Laboratory data

Measurements on Na4V2O7 (approximate) yield a melting point of 650 °C.
By experiment, one obtains for Cu (electrolytic (ETP), approximate) a melting point of 1080 °C.
By experiment, one obtains for Gd2S3 a melting point of 1885 °C.
By experiment, one obtains for H2PtCl6(H2O)6 a melting point of 60 °C.
Measurements on Ga2GeSnSe6 (orthorhombic, incongruent) yield a melting point of 578 °C.
Measurements on Os2Si3 yield a melting point of 1840 °C.
Measurements on LiBaF3 (perovskite, incongruent) yield a melting point of 852 °C.
Measurements on Y3Al5O12 (garnet, approximate) yield a melting point of 1930 °C.